Values from experiment

[lab-measured] Tb2O3 (monoclinic B-type): monoclinic angle β = 100.1 °